{"formula": "Fe3Al2(SiO4)3 (almandine, average over crystal directions, 298 K)", "source": "measured", "shear modulus [GPa]": 95.2}
{"formula": "Te (polycrystal, trigonal, 293 K)", "source": "measured", "shear modulus [GPa]": 15.5}
{"formula": "FeS2 (pyrite, 298 K)", "source": "measured", "shear modulus [GPa]": 125.7}
{"formula": "W (Im-3m, bcc)", "source": "measured", "shear modulus [GPa]": 149}
{"formula": "SiO2 (stishovite)", "source": "measured", "shear modulus [GPa]": 220}
{"formula": "Pb (approximate value, 293 K)", "source": "measured", "shear modulus [GPa]": 5.59}
{"formula": "CaMgSi2O6 (clinopyroxene, 298 K)", "source": "measured", "shear modulus [GPa]": 67}
{"formula": "H2O (ice, hexagonal, Voigt-Reuss-Hill average, 257 K)", "source": "measured", "shear modulus [GPa]": 3.48}